Reported measurements

- K2ReI6 (orthorhombic, with Curie-Weiss correction, for Re, 300 K): effective paramagnetic moment (measured) 3.32 μB
- HoB4 (for Ho): effective paramagnetic moment (measured) 10.8 μB
- Cr(NO3)3(H2O)9 (for Cr, 0.02 to 1.2 K): effective paramagnetic moment (measured) 3.8 μB
- K3Mn(CN)6 (for Mn, 80 K): effective paramagnetic moment (measured) 3.1 μB
- Cs2NaYbCl6 (for Yb, 45 to 100 K): effective paramagnetic moment (measured) 4.47 μB
- Cs3CoCl5 (corrected for diamagnetism and TIP, Curie-Weiss, for Co, 74.1 K): effective paramagnetic moment (measured) 4.5 μB
- UOSe (P4/nmm, for U): effective paramagnetic moment (measured) 2.53 μB
- DyAl2 (for Dy): effective paramagnetic moment (measured) 11.1 μB
- AmF3 (for Am): effective paramagnetic moment (measured) 1.3 μB
- CuCl2 (for Cu): effective paramagnetic moment (measured) 2.08 μB
- Pr0.4Nd0.6Al2 (average over both rare-earth atoms): effective paramagnetic moment (measured) 3.52 μB
- UAsTe (I4/mmm, UGeTe type, for U): effective paramagnetic moment (measured) 3.34 μB
- Pt0.99Mn0.01 (dilute Mn in Pt, fitted above spin-glass freezing, up to 4.2 K, for Mn): effective paramagnetic moment (measured) 5.65 μB
- Pd80Si20 (amorphous, dilute Fe impurity in the host alloy, for Fe): effective paramagnetic moment (measured) 5.9 μB
- CoO (Curie-Weiss fit above 400 K, for Co): effective paramagnetic moment (measured) 5.25 μB
- Eu0.96Fe4Sb12 (filled skutterudite, Eu part, after separating Fe4Sb12 contribution, for Eu): effective paramagnetic moment (measured) 7.7 μB